Reported measurements

Experiment gives Ge (photoexcited holes under room-temperature background radiation, Cu-doped, donors 1.9e11, acceptors 2.7e13 cm-3, Hall, 8 K) a hole mobility of 108 m²/(V s).
Experiment gives Si (low field, typical value) a hole mobility of 0.045 m²/(V s).
Experiment gives InSb (p-type, 300 K) a hole mobility of 0.08 m²/(V s).
Experiment gives Si (diamond cubic, intrinsic, 300 K) a hole mobility of 0.048 m²/(V s).
Experiment gives Sn (Fd-3m, α, 100 K) a hole mobility of 1 m²/(V s).
Experiments find that InSb has a hole mobility of 0.11 m²/(V s).
Experiments find that GaSb (298 K) has a hole mobility of 0.14 m²/(V s).
Experiments find that SiC (300 K) has a hole mobility of 0.005 m²/(V s).
Experiment gives Pb0.78Sn0.22Te (film, 2.8e+17 carriers per cm³, p-type, In-doped epitaxial layer, Hall, 77 K) a hole mobility of 4.1 m²/(V s).
Experiment gives GaSb (1e+14 carriers per cm³, Hall, 300 K) a hole mobility of 0.06 m²/(V s).
Experiment gives AlAs (F-43m, zincblende, 298 K) a hole mobility of 0.02 m²/(V s).
Experiments find that PbTe (Fm-3m, NaCl type, 77 K) has a hole mobility of 2 m²/(V s).